## CdO (direct)
Experimental results
optical gap: 2.3 eV